Laboratory data

In the laboratory, K0.9Mn0.1Mg3Si3FeO10(OH)2 (phlogopite) shows a monoclinic angle β of 100 °. In the laboratory, (NH4)2HPO4 (phosphammite) shows a monoclinic angle β of 113.6 °. In the laboratory, Ca2SnAl2Si6O16(OH)6 (eakerite) shows a monoclinic angle β of 101.3 °. In the laboratory, KLu(WO4)2 (monoclinic I2/c) shows a monoclinic angle β of 94.2 °. In the laboratory, Zn5(CO3)2(OH)6 (hydrozincite) shows a monoclinic angle β of 95.51 °. In the laboratory, RbBe2(BO3)F2 shows a monoclinic angle β of 111.2 °. According to lab measurements, K6Sn2Se6 (monoclinic, 203 K) has a monoclinic angle β of 115.86 °. In the laboratory, RbBiSiS4 (monoclinic, 153 K) shows a monoclinic angle β of 108.86 °. According to lab measurements, NaMg(SO4)F(H2O)2 (uklonskovite) has a monoclinic angle β of 113.14 °. In the laboratory, Nb2O5 (H, 298 K) shows a monoclinic angle β of 119.8 °. In the laboratory, Cu(AlS2)(GeS2)4 (monoclinic) shows a monoclinic angle β of 119.52 °. According to lab measurements, Ba5Ga2Ge3Te12 (monoclinic) has a monoclinic angle β of 91.829 °. In the laboratory, MnSO4(H2O) (szmikite) shows a monoclinic angle β of 115.7 °. In the laboratory, NbCl4 (monoclinic) shows a monoclinic angle β of 134 °. In the laboratory, Cd2V2O7 shows a monoclinic angle β of 103.35 °. According to lab measurements, Pb4V6O16(SeO3)3(H2O) (monoclinic) has a monoclinic angle β of 94.887 °.